Experimental results

Measurements on In (polarised [001], from elastic constants and density, along [100]) yield a transverse speed of sound of 946 m/s.
Measurements on TiSe2 (P-3m1, T2 branch, along [110]) yield a transverse speed of sound of 2820 m/s.
Measurements on Cu (293 K) yield a transverse speed of sound of 2325 m/s.
By experiment, one obtains for PuO2 (Fm-3m, ceramic, fluorite, corrected to full density, 300 K) a transverse speed of sound of 2868 m/s.
By experiment, one obtains for WC a transverse speed of sound of 3980 m/s.
By experiment, one obtains for Cs (Im-3m, bcc) a transverse speed of sound of 590 m/s.
By experiment, one obtains for IrSb3 (Im-3, skutterudite, 298 K) a transverse speed of sound of 2717 m/s.
By experiment, one obtains for Cd (from measured elastic properties) a transverse speed of sound of 1500 m/s.